Laboratory data

formula	refractive index (experimental)
CdS (at 589 nm, hexagonal, in the basal plane, 298 K)	2.507
Sm(BrO3)3(H2O)9 (at 589 nm, in the basal plane)	1.605
CdS (at 589 nm, hexagonal 6mm, in the basal plane)	2.501
SiO2 (amorphous, at 435.8 nm, fused quartz, 291 K)	1.4668
SiO (film, at 670 nm, sputtered film)	1.9
MoSe2 (P63/mmc, at 750 nm, 2H)	4.83
Na2Al2Si3O10(H2O)2 (at 589 nm, natrolite, mean of principal indices)	1.486
Ca5(SiO4)2F2 (at 589 nm, middle principal value)	1.605
Fe3(PO4)2(H2O)8 (at 589 nm, vivianite, greatest principal value)	1.627
BaTiO3 (tetragonal, just below the Curie point, along c)	2.38
CuSiF6(H2O)6 (at 589 nm, along c)	1.408
YF3 (film, near-infrared)	1.4